Measured properties

FCN was studied experimentally, and its melting point equals -82 °C.
As measured, HgI2 (β (yellow, orthorhombic)) is found to have a melting point of 259 °C.